Q: What magnetic order has been measured for Er2Ti2O7 (Fd-3m, pyrochlore)?
A: antiferromagnetic.

Task: give the experimental result for FeRh (Pm-3m, CsCl type, ferromagnetic above 65 C).
Answer: magnetic order antiferromagnetic